Measured properties

Task: give the experimental result for Cd (P63/mmc, hexagonal close packing).
Answer: unit cell a = 2.96 Å

Task: give the experimental result for La2Zr2O7 (cubic).
Answer: unit cell a = 10.786 Å

Q: What unit cell has been measured for BaSi2O5 (sanbornite)?
A: a = 7.688 Å, b = 4.629 Å, c = 13.523 Å.

Task: give the experimental result for Fe2CoGa (Fm-3m, L2_1).
Answer: unit cell a = 5.767 Å

Q: What unit cell has been measured for YCu3Co4O12 (Im-3, cubic AA'3B4O12-type perovskite)?
A: a = 7.12 Å.

Task: give the experimental result for Cs3Yb(SO4)3 (R3c, rhombohedral, structure type 3).
Answer: unit cell a = 16.05 Å

Q: What unit cell has been measured for Ge3Ru2 (orthorhombic)?
A: a = 11.436 Å, b = 9.238 Å, c = 5.716 Å.

Q: What unit cell has been measured for Bi2O3 (β)?
A: a = 7.738 Å.

Task: give the experimental result for UHg3 (hexagonal).
Answer: unit cell c = 4.875 Å

Q: What unit cell has been measured for In2Cl3?
A: a = 12.614 Å, b = 25.238 Å, c = 14.562 Å.

Task: give the experimental result for Na7Ca(AlSiO4)6(CO3)1.4(H2O)2 (P63, cancrinite).
Answer: unit cell a = 12.635 Å, c = 5.115 Å

Task: give the experimental result for Th (Fm-3m, ccp, 1723 K).
Answer: unit cell a = 5.18 Å

Q: What unit cell has been measured for BPS4 (monoclinic)?
A: a = 10.38 Å, b = 6.05 Å, c = 6.69 Å.

Task: give the experimental result for Sr14Cu24O41 (chain-ladder composite, orthorhombic).
Answer: unit cell a = 11.47 Å

Q: What unit cell has been measured for GdGaO3 (orthorhombic perovskite-like)?
A: a = 5.322 Å, b = 5.537 Å, c = 7.606 Å.

Q: What unit cell has been measured for Ba5Nb4O15 (P-3m1, Ba5Ta4O15 type)?
A: a = 5.79 Å, c = 11.75 Å.